compound & method & unit cell \\
\hline
La0.94Ce0.06FeO3 (powder, 298 K) & experiment & a = 5.562 Å, b = 7.852 Å, c = 5.551 Å \\
Fe0.98Ge0.02 (α solid solution, heat treated at 1000 C) & experiment & a = 2.867 Å \\
Bi6Zn2Ta4O21 (β, high-temperature phase (H-BZT)) & experiment & a = 13.02 Å, b = 7.65 Å, c = 12.18 Å \\
SmFe11Mo (I4/mmm, ThMn12 type) & experiment & a = 8.566 Å, c = 4.778 Å \\